Experiments find that Ni (film, evaporated film, constant to about 85% coverage, for CO) has a heat of adsorption of 1.5177 eV.
Experiments find that Ni (for C2H4) has a heat of adsorption of 2.51 eV.
Experiment gives Mo (polycrystal, mean desorption energy from Arrhenius fit of surface lifetime, per adatom, for Na, 930 to 1330 K) a heat of adsorption of 2.6 eV.
Experiments find that Si ((100) face, first-order desorption activation energy above 820 K, In 2P1/2 ground state, coverage up to 0.5 ML, for In) has a heat of adsorption of 2.5 eV.
Experiments find that W ((100) face, single adatom binding energy, derived from desorption field relative to W adatom, for Ta) has a heat of adsorption of 7.8 eV.
Experiment gives Ni ((100) face, for Na) a heat of adsorption of 2.7 eV.
Experiments find that Co ((0001) face, binding energy relative to free H atom, for H) has a heat of adsorption of 2.6 eV.
Experiment gives Ni ((100) face, relative to atomic O gas, for O) a heat of adsorption of 5.41 eV.
Experiments find that W (adsorbed and desorbed as positive ion, for Rb+) has a heat of adsorption of 2.14 eV.
Experiments find that Pt ((111) face, ground-state interaction energy, coverage to zero, for Xe) has a heat of adsorption of 0.31 eV.
Experiments find that W ((100) face, single adatom binding energy, derived from desorption field relative to W adatom, for Hf) has a heat of adsorption of 7.5 eV.
Experiment gives Mo (polycrystal, mean desorption energy from Arrhenius fit of surface lifetime, per adatom, for Cl, 1350 to 1830 K) a heat of adsorption of 4.12 eV.
Experiment gives W ((411) face, binding energy of single W adatom, for W, 20 K) a heat of adsorption of 6.2 eV.
Experiments find that Cu (polycrystal, approximate, isosteric, sintered copper, extrapolated to zero coverage, for He, 10 K) has a heat of adsorption of 0.0138 eV.